formula, source, core-level binding energy [eV]
"CaCO3 (C 1s, carbonate peak, for C, 1223 K)", experimental, 290.6
"Bi2MoO6 (powder, Mo 3d3/2, 0.8% Sm-doped, for Mo)", experimental, 235.9
"NbO (3d5/2, for Nb)", experimental, 203.7
"Fe2O3 (film, Fe 2p, fitted component of mixed oxide scale on steel oxidised at 600 C, for Fe)", experimental, 711.3
"In0.406Sn0.043O0.551 (film, 3d3/2, for Sn, 298 K)", experimental, 494.8
"Au (4f5/2, substrate under thin organic film, for Au)", experimental, 87.55
"SnO2 (O 1s, charge referenced to adventitious C 1s at 284.6 eV, for O)", experimental, 530.1
"SnO2 (O 1s, for O)", experimental, 530.1